Experimental results

By experiment, one obtains for In0.72Ga0.28As0.61P0.39 (on InP) a band gap of 0.95 eV. Measurements on InAs (195 K) yield a band gap of 0.39 eV. By experiment, one obtains for Cs2AgBiBr6 (cubic double perovskite, indirect) a band gap of 1.95 eV. Measurements on CuInSe2 yield a band gap of 1.03 eV.